Values from experiment

composition	transition pressure (measured) [kbar]
NaCl (Fm-3m, B1, to B2 structure, 298 K)	300
ZnS (pressure calibration fixed point, 298 K)	150
KCl	20
Mg2SiO4 (Pnma, olivine, to spinel)	155
Ce (Fm-3m, γ (fcc), to isostructural fcc α phase, 298 K)	7
MnGeO3 (orthopyroxene, to ilmenite structure, 973 K)	25
Sb (to unspecified high-pressure phase, 298 K)	83
Ce (γ, to isostructural alpha phase, approximate value)	8
Ni2SiO4 (Pnma, olivine, to spinel, 1273 K)	30
InSb (to high-pressure phase)	22
Sm0.8Gd0.2S0.9Se0.1 (polycrystal, semiconducting, to metallic phase, 300 K)	4.8
Fe (α, to hcp, under shock compression)	130